{"formula": "Ga0.52In0.48P (direct gap, bulk disordered alloy, linear up to 2.6 GPa, photoluminescence under pressure, 25 K)", "source": "lab-measured", "pressure slope of the gap [meV/GPa]": 84}
{"formula": "ZnSe0.5Te0.5", "source": "lab-measured", "pressure slope of the gap [meV/GPa]": 76}
{"formula": "GaN (P63mc, wurtzite, optical absorption)", "source": "lab-measured", "pressure slope of the gap [meV/GPa]": 37}
{"formula": "ZnSiAs2 (I-42d, absorption, 300 K)", "source": "lab-measured", "pressure slope of the gap [meV/GPa]": 16}
{"formula": "GaAs (direct gap, photoluminescence, 20 K)", "source": "lab-measured", "pressure slope of the gap [meV/GPa]": 107}
{"formula": "InVO4 (phase II, optical absorption)", "source": "lab-measured", "pressure slope of the gap [meV/GPa]": 13.5}
{"formula": "InSb (F-43m, zincblende)", "source": "lab-measured", "pressure slope of the gap [meV/GPa]": 137}
{"formula": "AlSb (indirect gap)", "source": "lab-measured", "pressure slope of the gap [meV/GPa]": -15}
{"formula": "InSb (F-43m, (000) minimum)", "source": "lab-measured", "pressure slope of the gap [meV/GPa]": 142}
{"formula": "InAs (F-43m, zincblende, direct gap)", "source": "lab-measured", "pressure slope of the gap [meV/GPa]": 98}
{"formula": "CdSnAs2 (300 K)", "source": "lab-measured", "pressure slope of the gap [meV/GPa]": 160}
{"formula": "Ge (optical gap, hydrostatic, 298 K)", "source": "lab-measured", "pressure slope of the gap [meV/GPa]": 50}